Laboratory data

According to lab measurements, GaCl2 (Pnna, orthorhombic, for Ga-Cl) has a bond length of 2.19 Å.

According to lab measurements, BaZnBi2 (I4/mmm, SrZnBi2 type, for Zn-Bi) has a bond length of 2.8 Å.

In the laboratory, V3As (Pm-3n, A15, for V-V) shows a bond length of 2.38 Å.

According to lab measurements, Si (diamond, for Si-Si) has a bond length of 2.35 Å.